Laboratory data

- KCr(SO4)2(H2O)12 (chrome alum): melting point (experimental) 89 °C
- InAs: melting point (experimental) 940 °C
- CrSi2: melting point (experimental) 1480 °C
- MoO3 (Pnma, orthorhombic): melting point (experimental) 795 °C
- S (S20 rings): melting point (experimental) 124 °C
- Ti0.76O0.24 (αTi (hexagonal solid solution), congruent): melting point (experimental) 1880 °C
- MgNi2 (P63/mmc, C36, made from nickel containing 1.86% Co and 0.47% Fe): melting point (experimental) 1140 °C
- SbBr3: melting point (experimental) 95 °C
- Mg(NO3)2(H2O)6 (congruent): melting point (experimental) 89 °C
- K3MoCl6 (β, congruent): melting point (experimental) 865 °C
- Eu(NO3)3(H2O)6 (in closed tube): melting point (experimental) 85 °C
- TiN (Fm-3m, NaCl type): melting point (experimental) 3200 °C
- Na10V12O34: melting point (experimental) 625 °C
- MoS2 (hexagonal): melting point (experimental) 1800 °C
- Pr: melting point (experimental) 934 °C
- Mn3Nd2(NO3)12(H2O)24 (R-3, incongruent, transition to lower hydrate): melting point (experimental) 77 °C